Laboratory data

In (polycrystal, tetragonal) | experimental | superconducting temperature 3.4 K
U (Cmcm, polycrystal, α, filamentary superconductivity) | experimental | superconducting temperature 1.3 K
Mo2C (β, hexagonal L'3) | experimental | superconducting temperature 2.8 K
Tl0.4LaSrCu1.6O5 (zero resistance) | experimental | superconducting temperature 22 K
Tl2Ba2Ca2Cu3O10 (approximate, bulk) | experimental | superconducting temperature 125 K
DyBa2Cu3O6.54 (powder) | experimental | superconducting temperature 50 K
Ta34Nb33Hf8Zr14Ti11 (bcc, zero magnetic field) | experimental | superconducting temperature 7.3 K
Yb(Ba0.8Sr0.2)2Cu4O8 (Cmmm, 124, maximum Tc) | experimental | superconducting temperature 83 K
C0.026N0.974Nb (highest measured value) | experimental | superconducting temperature 17 K
Ca5C60 (sc) | experimental | superconducting temperature 8.4 K
Nb0.2Mo0.2Re0.2Ru0.2Ir0.2 (hcp) | experimental | superconducting temperature 5.5 K
U (β (tetragonal), metastable phase, extrapolated to zero Pt or Cr stabilizer concentration, approximate) | experimental | superconducting temperature 0.8 K
YOs3B2 (orthorhombic) | experimental | superconducting temperature 6 K
Nb3Al (Pm-3n, A15) | experimental | superconducting temperature 19 K
Bi2Sr2Ca0.5Y0.5Cu2O8.33 | experimental | superconducting temperature 40 K
Li2Mo6S8 | experimental | superconducting temperature 4.2 K